[measured] AlAs (F-43m, zincblende, congruent, approximate): melting point = 1760 °C
[measured] N2 (solid): melting point = -210 °C
[measured] K3Gd(SO4)3 (incongruent): melting point = 900 °C
[measured] Fe2B (incongruent, peritectic): melting point = 1389 °C
[measured] V (Im-3m, bcc): melting point = 1890 °C
[measured] S: melting point = 113 °C
[measured] Cs3Gd2I9: melting point = 597 °C
[measured] LaAlO3: melting point = 2100 °C
[measured] ThO2: melting point = 3250 °C
[measured] BS2 (congruent): melting point = 417 °C
[measured] CaCr2O4 (β): melting point = 2170 °C
[measured] DyCl2: melting point = 721 °C